Experimental results

composition & method & second-harmonic coefficient [pm/V] \\
\hline
LiNbO3 (d21) & experiment & -2.1 \\
SiO2 (at 1064 nm, alpha-quartz, d111) & experiment & 0.3 \\
K3Li2Nb5O15 (at 1064.2 nm, d31, measured relative to quartz d11) & experiment & 5.8 \\
Te (P3121, at 28000 nm, d11) & experiment & 570 \\